Fe2N (film, orthorhombic) by measurement -> unit cell a = 4.819 Å, b = 2.758 Å, c = 4.419 Å
Pb14As6S23 (jordanite) by measurement -> unit cell a = 8.92 Å, b = 31.88 Å, c = 8.457 Å
AlNi3 (α', cP4) by measurement -> unit cell a = 3.57 Å
GdCo3B2 (P6/mmm, 298 K) by measurement -> unit cell a = 5.066 Å
Am (Fm-3m, β, high-temperature phase) by measurement -> unit cell a = 4.894 Å
Pb7Sb8S19 (heteromorphite, monoclinic) by measurement -> unit cell a = 13.628 Å
CaCO3 (aragonite, Pmcn setting) by measurement -> unit cell c = 5.738 Å
PtTa2Se7 (123 K) by measurement -> unit cell a = 13.954 Å, b = 3.53 Å, c = 18.694 Å
Mo2C (α, orthorhombic) by measurement -> unit cell a = 4.733 Å
NaSn3Pb15BiTe20 (polycrystal, cubic) by measurement -> unit cell a = 6.446 Å
La0.8Sr0.2Co0.9Al0.1O3 (R-3c, polycrystal, rhombohedral perovskite, 298 K) by measurement -> unit cell a = 5.429 Å
Mn2P2O7(H2O)2 by measurement -> unit cell a = 7.57 Å, b = 14.325 Å, c = 6.461 Å
KH2PO4 by measurement -> unit cell a = 7.46 Å
Ga (orthorhombic A11, 298 K) by measurement -> unit cell b = 4.52 Å, c = 7.66 Å
(Cu0.75Mo0.25)Sr2(Ce0.50Y0.50)2Cu2O9 (I4/mmm, O9+delta) by measurement -> unit cell a = 3.825 Å
Tl2Ge2S5 (monoclinic) by measurement -> unit cell b = 14.98 Å
U (β, 935 K) by measurement -> unit cell a = 10.744 Å, c = 5.652 Å
LiFePO4 (olivine, axis setting with b longest, a shortest) by measurement -> unit cell a = 4.692 Å, b = 10.332 Å, c = 6.011 Å
Mg5Tl2 (powder, Mg5Ga2 type) by measurement -> unit cell a = 14.285 Å, b = 7.328 Å, c = 6.197 Å
Fe4Al13 by measurement -> unit cell a = 15.49 Å, b = 8.083 Å, c = 12.48 Å
Ru (hcp) by measurement -> unit cell a = 2.7 Å, c = 4.28 Å
TaFeTe4 (β, after heating to 450 °C, coexisting with α phase) by measurement -> unit cell b = 12.446 Å
WF6 (powder, cubic, high-temperature form) by measurement -> unit cell a = 6.28 Å
UGaCo (P-62m, Fe2P type, 5 K) by measurement -> unit cell a = 6.666 Å, c = 3.932 Å